Measured properties

## Ni (along [111], 298 K)
Lab-measured results
saturation magnetostriction: -23 10⁻⁶

## Tb0.67Dy0.33 (P63/mmc, hcp, under 8.1 MPa axial prestress, along b, 77 K)
Lab-measured results
saturation magnetostriction: 5750 10⁻⁶